Values from experiment

Q: What nanoindentation hardness has been measured for Ti (polycrystal, surface hardness)?
A: 2.1 GPa.

Q: What nanoindentation hardness has been measured for Cr0.63Mo0.37N (film, magnetron sputtered, before sulfurizing, 298 K)?
A: 25.18 GPa.

Q: What nanoindentation hardness has been measured for Cr0.77Al0.23N (film)?
A: 13.1 GPa.

Q: What nanoindentation hardness has been measured for Cu (polycrystal, spark plasma sintered, nanocrystalline, approximate plateau at large depth)?
A: 1.7 GPa.

Task: give the experimental result for Fe3C (Pnma, θ (cementite)).
Answer: nanoindentation hardness 8.38 GPa

Q: What nanoindentation hardness has been measured for B13C2?
A: 42 GPa.

Q: What nanoindentation hardness has been measured for Bi2Te3 (film, c-axis oriented, granular, deposited at 300 C)?
A: 3.4 GPa.

Task: give the experimental result for Ti2AlN (film, (001) face, single-crystal film on MgO(111)).
Answer: nanoindentation hardness 16.1 GPa